Values from experiment

Experiment gives VO2 (monoclinic, low-temperature, 298 K) a unit cell of b = 4.517 Å.
Experiment gives Ca2Al4Si12O32(H2O)10 (goosecreekite) a unit cell of b = 17.56 Å, c = 7.35 Å.
Experiment gives MnAs0.9P0.1 (powder, MnP type, 298 K) a unit cell of a = 3.597 Å, b = 6.218 Å, c = 5.63 Å.
Experiments find that Ba2InBiO6 (I4/mcm) has a unit cell of a = 5.978 Å, c = 8.475 Å.
Experiments find that Cu8SiSe6 (orthorhombic) has a unit cell of c = 10.223 Å.
Experiments find that Tl0.409Rb0.409Fe1.563Se2 (I4/m, powder, I4/m Fe-vacancy-ordered 245 phase, majority phase in phase-separated crystals, along a, 400 K) has a unit cell of a = 8.73 Å.
Experiment gives YbMo6S8 (R-3, rhombohedral, hexagonal axes) a unit cell of c = 11.36 Å.
Experiment gives Pu (δ' (body-centred tetragonal), 750 K) a unit cell of a = 3.339 Å, c = 4.446 Å.
Experiments find that Sb (R-3m, A7, hexagonal axes, 298 K) has a unit cell of a = 4.308 Å.
Experiments find that BaMoO3 (perovskite type) has a unit cell of a = 4.04 Å.
Experiment gives PbF2 (Fm-3m, β, fluorite, 298 K) a unit cell of a = 5.946 Å.
Experiments find that Ba2U2O7 (monoclinic deformed pyrochlore) has a unit cell of a = 11.56 Å, b = 11.56 Å, c = 11.31 Å.
Experiments find that BeAl2O4 (alexandrite, Cr-doped) has a unit cell of a = 9.404 Å, b = 5.476 Å, c = 4.427 Å.
Experiments find that FeIn2S4 (Fd-3m, spinel) has a unit cell of a = 10.598 Å.
Experiment gives Li4Cu4GeCo4Sn12S32 (cubic, electrochemically lithiated) a unit cell of a = 10.239 Å.
Experiment gives PrO2 (Fm-3m, C1 (fluorite or antifluorite type)) a unit cell of a = 5.38 Å.
Experiments find that RbFeBr3 (P63/mmc, powder, CsNiCl3 type, 150 K) has a unit cell of a = 7.38 Å, c = 6.28 Å.
Experiments find that Cu2S (hexagonal) has a unit cell of a = 3.96 Å.
Experiment gives V6O11 (triclinic, P-1 cell, 298 K) a unit cell of a = 5.448 Å, b = 6.998 Å, c = 30.063 Å.
Experiments find that MnTe (Fm-3m, β, NaCl type, 1379 K) has a unit cell of a = 6.037 Å.
Experiment gives Na2Ni8(CO3)6(OH)6(H2O)6 (P63, kambaldaite) a unit cell of a = 10.34 Å, c = 6.097 Å.
Experiment gives CsCB11H12 (Fm-3, powder, α, 523 K) a unit cell of a = 10.649 Å.
Experiment gives TiC (Fm-3m, rock salt) a unit cell of a = 4.328 Å.
Experiments find that PbTiO3 (powder, tetragonal perovskite, 298 K) has a unit cell of a = 3.9 Å, c = 4.142 Å.
Experiments find that GaN (P63mc, film, wurtzite, homoepitaxial layer, low free-electron concentration) has a unit cell of a = 3.188 Å, c = 5.185 Å.
Experiments find that Pd3P (cementite type (D0_11), stoichiometric) has a unit cell of a = 5.983 Å, b = 7.442 Å, c = 5.166 Å.
Experiment gives Ce (hcp) a unit cell of a = 3.657 Å.
Experiment gives SrO (Fm-3m, rock-salt) a unit cell of a = 5.144 Å.
Experiments find that YCo2.5Ga0.5 (P63/mmc, CeNi3 type) has a unit cell of a = 5.131 Å, c = 16.31 Å.
Experiment gives SnS2 (R-3m, 18R) a unit cell of a = 3.647 Å, c = 53.118 Å.
Experiment gives Na2Zn3(SiO4)2 (triclinic, alpha 72.59, beta 101.70, gamma 89.11 deg) a unit cell of a = 5.124 Å, b = 8.83 Å, c = 13.504 Å.
Experiments find that Rb5.6C60 (Im-3, powder, bcc) has a unit cell of a = 11.518 Å.